{"formula": "Sr8Ga16Ge30 (298 K)", "source": "experimental", "bulk modulus [GPa]": 64}
{"formula": "Mg (P63/mmc, hcp, 300 K)", "source": "experimental", "bulk modulus [GPa]": 35.2}
{"formula": "KMg3AlSi3O10(OH)2 (phlogopite, adiabatic)", "source": "experimental", "bulk modulus [GPa]": 58.5}
{"formula": "CsI (Pm-3m, B2 (CsCl-type))", "source": "experimental", "bulk modulus [GPa]": 11.9}
{"formula": "Fe2SiO4 (Fd-3m, γ (spinel), isothermal)", "source": "experimental", "bulk modulus [GPa]": 212}
{"formula": "IrN2", "source": "experimental", "bulk modulus [GPa]": 428}
{"formula": "Ca5(PO4)3(OH) (hydroxyapatite)", "source": "experimental", "bulk modulus [GPa]": 89}
{"formula": "RbCl (Fm-3m, rock salt, adiabatic, from single-crystal elastic constants, 300 K)", "source": "experimental", "bulk modulus [GPa]": 16.33}
{"formula": "KBr (Fm-3m, rocksalt, low-temperature limit)", "source": "experimental", "bulk modulus [GPa]": 17.7}
{"formula": "Al (approximate value)", "source": "experimental", "bulk modulus [GPa]": 75}
{"formula": "SrSe (6-coordinated)", "source": "experimental", "bulk modulus [GPa]": 45.2}
{"formula": "SiC (F-43m, β (3C), from elastic constants, 298 K)", "source": "experimental", "bulk modulus [GPa]": 211}